Values from experiment

- CeP (rocksalt (B1), AFI structure, zero field): magnetic order (measured) antiferromagnetic
- Pr0.6Ca0.4MnO3 (charge-ordered, zero field): magnetic order (measured) antiferromagnetic
- SrFe2As2 (orthorhombic, collinear order): magnetic order (measured) antiferromagnetic
- Mn1.5Sn (P63/mmc, Ni2In type, inferred from magnetisation and susceptibility): magnetic order (measured) ferrimagnetic
- EuO (Fm-3m, rocksalt, stoichiometric): magnetic order (measured) ferromagnetic
- BiFeO3 (R3c, rhombohedral perovskite, G-type, weak spin canting): magnetic order (measured) antiferromagnetic
- Fe2O3 (powder, γ, inverse spinel): magnetic order (measured) ferrimagnetic
- Er0.7Pr0.3 (polycrystal): magnetic order (measured) ferromagnetic